[experimental] CaAl3(PO4)2(OH)5(H2O) (R-3m, crandallite): unit cell = a = 7.006 Å, c = 16.192 Å
[experimental] AgGaGeS4 (orthorhombic): unit cell = c = 6.877 Å
[experimental] Ni2P (P-62m, Fe2P type, annealed at 850 C, multiphase sample): unit cell = a = 5.868 Å
[experimental] PbS (Fm-3m, rock salt, 298 K): unit cell = a = 5.97 Å
[experimental] Na2Se (Fm-3m, antifluorite (C1)): unit cell = a = 6.8 Å
[experimental] AuMnSb (F-43m, AgAsMg type, stoichiometric, annealed 100 h at 500 C, slow cooled, 298 K): unit cell = a = 6.373 Å
[experimental] YCd6 (YCd6 type, cubic): unit cell = a = 15.482 Å
[experimental] Bi2.5Na0.5Ta2O9 (Aurivillius m=2, 298 K): unit cell = a = 5.476 Å, b = 5.448 Å, c = 24.971 Å
[experimental] K0.475Na0.475Li0.05Nb0.95Bi0.05O3 (ceramic, perovskite, monoclinic cell): unit cell = a = 3.975 Å, b = 3.958 Å, c = 3.998 Å
[experimental] NaNbO3 (E2_1 (perovskite type), listed as cubic): unit cell = a = 3.9 Å
[experimental] SrF2 (cubic): unit cell = a = 5.792 Å
[experimental] Sc(NO3)3(H2O)4: unit cell = a = 7.7 Å, b = 12.39 Å, c = 11.65 Å